Task: give the experimental result for GaAs (220 K).
Answer: thermal conductivity 81 W/(m K)

Task: give the experimental result for SiO2 (quartz, low-temperature maximum, 10 K).
Answer: thermal conductivity 1700 W/(m K)

Task: give the experimental result for Pd (80 K).
Answer: thermal conductivity 81 W/(m K)

Q: What thermal conductivity has been measured for Ge (n-type, doped thermoelectric material, 973 K)?
A: 20 W/(m K).